{"formula": "Ca2Mg5Si8O22(OH)2 (polycrystal, tremolite, mineral aggregate, average over orientations, 298 K)", "source": "measured", "thermal conductivity [W/(m K)]": 4.08}
{"formula": "Os (194 K)", "source": "measured", "thermal conductivity [W/(m K)]": 91}
{"formula": "Pb (Fm-3m, fcc, 293 K)", "source": "measured", "thermal conductivity [W/(m K)]": 35}
{"formula": "V (approximate, at unspecified elevated temperature)", "source": "measured", "thermal conductivity [W/(m K)]": 29.4}
{"formula": "Ti0.915Nb0.085O2 (I41/amd, film, anatase, 300 nm polycrystalline sputtered film, through-thickness, electrical conductivity 1.6e5 S/m)", "source": "measured", "thermal conductivity [W/(m K)]": 4.2}
{"formula": "VSi2 (293 K)", "source": "measured", "thermal conductivity [W/(m K)]": 16}
{"formula": "Bi (298 K)", "source": "measured", "thermal conductivity [W/(m K)]": 7.926}
{"formula": "Y3Al5O12 (garnet, doped with 5% Yb3+)", "source": "measured", "thermal conductivity [W/(m K)]": 5.7}
{"formula": "CoSi2 (along [111], 360 K)", "source": "measured", "thermal conductivity [W/(m K)]": 38.1}
{"formula": "Ta (bcc, 773 K)", "source": "measured", "thermal conductivity [W/(m K)]": 66.6}
{"formula": "Gd3Sc2Ga3O12 (garnet, Cr-doped)", "source": "measured", "thermal conductivity [W/(m K)]": 5.63}
{"formula": "AlN (ceramic, 3% porosity, 0.8% oxygen, 800 K)", "source": "measured", "thermal conductivity [W/(m K)]": 34}
{"formula": "KBr (Fm-3m, 1000 K)", "source": "measured", "thermal conductivity [W/(m K)]": 0.8}
{"formula": "CrN (Fm-3m, rock salt)", "source": "measured", "thermal conductivity [W/(m K)]": 12.1}
{"formula": "MgAl2O4 (Fd-3m, ceramic, spinel, 373 K)", "source": "measured", "thermal conductivity [W/(m K)]": 14.8}
{"formula": "Pt (approximate, 293 K)", "source": "measured", "thermal conductivity [W/(m K)]": 70}